Values from experiment

## GaAs (wavelength not stated; laser waveguide layer)
Measured results
refractive index: 3.6

## Zn0.73Mg0.16Mn0.08Fe0.99(SO4)2.04(OH)0.82(H2O)7 (P21/c, at 589 nm, zincobotryogen, natural crystal, microprobe composition, middle principal value)
Measured results
refractive index: 1.551

## GaN (at 1240 nm, hexagonal)
Measured results
refractive index: 2.33

## LiNbO3 (at 532 nm, trigonal, in the basal plane)
Measured results
refractive index: 2.3149

## K0.95Na0.05Ta0.58Nb0.42O3 (at 632.8 nm)
Measured results
refractive index: 2.237

## Mn2SiO4 (at 589 nm, middle principal value)
Measured results
refractive index: 1.806

## Ca2Al2O5(H2O)6 (at 589 nm, hexagonal, along c)
Measured results
refractive index: 1.502

## CaTiO3 (at 589 nm, orthorhombic perovskite)
Measured results
refractive index: 2.4

## Co3(AsO4)2(H2O)8 (at 589 nm, erythrite)
Measured results
refractive index: 1.661

## SrSO4 (celestine)
Measured results
refractive index: 1.622

## KI (at 486.1 nm)
Measured results
refractive index: 1.688

## KAl2(AlSi3O10)(OH)2 (at 589 nm, muscovite)
Measured results
refractive index: 1.6

## NH4Al(SO4)2(H2O)12 (at 589 nm, cubic (ammonia alum))
Measured results
refractive index: 1.4594

## Ag3AsS3 (at 632.8 nm, along c)
Measured results
refractive index: 2.738

## MgB2O4(H2O)3 (P42, at 589 nm, pinnoite, greatest principal value)
Measured results
refractive index: 1.575

## SiO2 (amorphous, fused quartz, wavelength not stated in table, 298 K)
Measured results
refractive index: 1.459

## CaFe0.476Mg0.524(CO3)2 (R-3, at 589 nm, ankerite, in the basal plane)
Measured results
refractive index: 1.728

## Zr(NO3)4(H2O)5 (at 589 nm, greatest principal value)
Measured results
refractive index: 1.61

## CoGaF5(H2O)7 (at 589 nm)
Measured results
refractive index: 1.45

## AgCN (at 589 nm, in the basal plane, 298 K)
Measured results
refractive index: 1.685

## MgO (at 486.1 nm)
Measured results
refractive index: 1.7475

## LiOH (at 589 nm, in the basal plane)
Measured results
refractive index: 1.464

## CaF2 (film, at 9000 nm)
Measured results
refractive index: 1.32

## K0.019Na0.463Ca0.518Al1.518Si2.482O8 (at 589 nm, plagioclase, heat-treated, after heat treatment, least principal value)
Measured results
refractive index: 1.5547

## ZnCO3 (at 589 nm, along c)
Measured results
refractive index: 1.621

## Co(ClO4)2(H2O)6 (at 589 nm, single value listed)
Measured results
refractive index: 1.51

## MnSO4(H2O)5 (at 589 nm, least principal value)
Measured results
refractive index: 1.494

## NaAl(SO4)2(H2O)6 (at 589 nm, tamarugite, Tierra Amarilla sample, middle principal value)
Measured results
refractive index: 1.492

## P2O5
Measured results
refractive index: 1.6

## BaTiSi3O9 (P-6c2, at 589 nm, benitoite, along c)
Measured results
refractive index: 1.804

## MgSiO3 (at 589 nm, enstatite, birefringent, single value)
Measured results
refractive index: 1.65

## Mg2SiO4 (at 589 nm, forsterite, least principal value)
Measured results
refractive index: 1.65